Experimental results

- Nb (298 K): elastic constant C11 (experimental) 245.5 GPa
- Ge (298 K): elastic constant C11 (experimental) 128.35 GPa